Measured properties

LaFeO3 (orthorhombic perovskite) | experimental | magnetic order antiferromagnetic
Lu2Fe15Mn2 (P63/mmc, Th2Ni17 type) | experimental | magnetic order ferromagnetic
Sc2FeRu2Rh3B2 | experimental | magnetic order ferromagnetic
NdBi (Fm-3m) | experimental | magnetic order antiferromagnetic
Ni3Mn (Pm-3m, Cu3Au type, ordered, 298 K) | experimental | magnetic order ferromagnetic
CeAg2Si2 (incommensurate longitudinal wave along a, 4.2 K) | experimental | magnetic order antiferromagnetic
Fe70Cr10B20 (amorphous, melt-spun ribbon, nominal composition) | experimental | magnetic order ferromagnetic
ErRh4B4 (reentrant superconductor, normal below Curie temperature) | experimental | magnetic order ferromagnetic